Values from experiment

[experimental] LiIO3 (hexagonal, along c): refractive index = 1.734
[experimental] (NH2OH)2H2GeF6(H2O)2 (at 589 nm, monoclinic, greatest principal value): refractive index = 1.443
[experimental] Si3N4 (amorphous, film, approximate value, antireflection coating): refractive index = 1.9
[experimental] SiO2 (at 8200 nm, quartz, along c): refractive index = 0.12328
[experimental] Mg5Al(OH)8Si3AlO10 (at 589 nm, clinochlore, least principal value): refractive index = 1.57
[experimental] SiO2 (at 589 nm, quartz, along extraordinary): refractive index = 1.5533
[experimental] CsI (emission peak 420 nm): refractive index = 1.84
[experimental] CaHPO4(H2O)2 (C2/c, at 589 nm, brushite, greatest principal value): refractive index = 1.551
[experimental] (NH4)2Mn(SO4)2(H2O)6 (at 434 nm, least principal value, 298 K): refractive index = 1.4912
[experimental] TiO2 (I41/amd, at 687 nm, anatase, in the basal plane): refractive index = 2.5112
[experimental] Cs2SO4 (at 589 nm, orthorhombic, middle principal value, 298 K): refractive index = 1.5644
[experimental] Nd(BO2)3 (at 589 nm, greatest principal value): refractive index = 1.8
[experimental] Pb5(CrO4)2(PO4)2(H2O) (P21/m, at 589 nm, embreyite, greatest principal value): refractive index = 2.36
[experimental] SiO2 (at 589 nm, α quartz, along c): refractive index = 1.55
[experimental] KMg3AlSi3O10(OH)2 (at 589 nm, phlogopite, synthetic, greatest principal value): refractive index = 1.588
[experimental] MgF2 (film, at 633 nm): refractive index = 1.377
[experimental] VOSO4 (at 589 nm, middle principal value): refractive index = 1.778
[experimental] LiB3O5 (Pna21, at 253.7 nm, greatest principal value): refractive index = 1.6792
[experimental] CaSO4(H2O)2 (at 589 nm, gypsum, approximate mean, birefringent): refractive index = 1.52
[experimental] Li2B4O7 (at 365.015 nm, in the basal plane, 298 K): refractive index = 1.6325
[experimental] AlPO4 (at 589 nm, berlinite, single tabulated index): refractive index = 1.529
[experimental] CrO3 (film, at 248 nm): refractive index = 1.722
[experimental] InN (film, 3e+20 carriers per cm³, at 1000 nm, 300 K): refractive index = 2.56
[experimental] BaAl2Si2O8 (C2/c, at 589 nm, celsian, greatest principal value): refractive index = 1.608
[experimental] Mn(OH)2 (at 589 nm, pyrochroite, in the basal plane): refractive index = 1.72
[experimental] Sb2O3 (at 589 nm, valentinite, along a): refractive index = 2.35
[experimental] Si3N4 (amorphous, film, at 632.8 nm, PECVD film, hydrogenated): refractive index = 2
[experimental] KAlSi3O8 (at 589 nm, adularia, least principal value): refractive index = 1.518
[experimental] Cr (at 409 nm, 298 K): refractive index = 1.54
[experimental] GaAs (F-43m, at 1058 nm, zincblende): refractive index = 3.479
[experimental] Al2O3 (at 589.3 nm, ruby, Cr-doped): refractive index = 1.77
[experimental] Ba0.25Sr0.75Nb2O6 (at 1064.2 nm, in the basal plane): refractive index = 2.249